Experimental results

Experiment gives ZrO2 (monoclinic, 298 K) a formation enthalpy of -1100 kJ/mol.
Experiments find that CaSO4(H2O)0.5 (α-hemihydrate, 298.15 K) has a formation enthalpy of -1576.6 kJ/mol.
Experiment gives BaCl2Ba(OH)2(H2O)4 (298 K) a formation enthalpy of -3037.6 kJ/mol.
Experiments find that FeSb has a formation enthalpy of -10 kJ/mol.
Experiments find that Co2C (298 K) has a formation enthalpy of 16.8 kJ/mol.
Experiments find that Zn(NO3)2 (298 K) has a formation enthalpy of -483.7 kJ/mol.
Experiments find that CrF2 (monoclinic, 298 K) has a formation enthalpy of -775.3 kJ/mol.
Experiments find that Ca(NO3)2(H2O)4 (sII, 298.15 K) has a formation enthalpy of -2131.2 kJ/mol.
Experiment gives Pr2(SeO4)3(H2O)5 (powder, 298.15 K) a formation enthalpy of -4545 kJ/mol.
Experiment gives Li3N (298 K) a formation enthalpy of -164.4 kJ/mol.
Experiment gives TeCl4 (298.15 K) a formation enthalpy of -312.84 kJ/mol.
Experiments find that UTe3O9 (298.15 K) has a formation enthalpy of -2287.2 kJ/mol.